{"formula": "Cu7In3 (γ, D8_1-3, approximate composition, phase stable above 610 C)", "source": "experimental", "unit cell": "a = 9.24 Å"}
{"formula": "CeB4 (P4/mbm, UB4 type)", "source": "experimental", "unit cell": "a = 7.21 Å, c = 4.09 Å"}
{"formula": "Cu8SiS6 (orthorhombic)", "source": "experimental", "unit cell": "c = 9.77 Å"}
{"formula": "Mn2GeS4 (orthorhombic)", "source": "experimental", "unit cell": "c = 6.03 Å"}